formula	piezoelectric coefficient d33 (experimental) [pC/N]
Bi3.96Ti2.9W0.1O12 (ceramic, MnO2 added, before 500 °C exposure, 298 K)	18
PbZr0.52Ti0.48O3 (film, effective, poled sol-gel film on Pt/Si, zero bias, along c)	84
BaTiO3 (tetragonal, engineered neutral domains, domain size 6 um, along [111], 298 K)	331
BaTiO3 (ceramic, templated grain growth, reduced domain and grain size, 298 K)	788
Zn0.98Cu0.02O (film, 2 at% Cu-doped ZnO)	13.5
K0.46Na0.54NbO3 (ceramic, perovskite, doped with 0.5 mol% K4CuNb8O23, poled ceramic)	97
Ba0.917Ca0.083TiO3 (ceramic, poled; 95 wt% BaTiO3, 5 wt% CaTiO3, 298 K)	149
(Bi0.5Na0.5TiO3)0.88(Bi0.5K0.5TiO3)0.12 (0.2 wt% CeO2 added)	132
AlN (P63mc, wurtzite, bulk value derived from thin-film measurement)	5.6
K0.5Na0.5Ta0.5Nb0.5O3 (poled at 2000 V/mm, 298 K)	23
K0.5Na0.5NbO3 (ceramic)	120
K0.5Na0.5NbO3 (ceramic, undoped, approximate)	80
La1.9Bi0.1Ti2O7 (ceramic, perovskite-layered, textured, spark plasma sintered)	3.6
Pb(Zn0.3067Nb0.6133Ti0.08)O3 (pseudocubic cube-face cut, flux-grown)	2500
Pb(Zr0.53Ti0.47)O3 (ceramic, poled, doped with 0.5 wt% Nb2O5, 6% porosity)	220
Hf0.5Zr0.5O2 (film, direct effect, PLD film)	37.8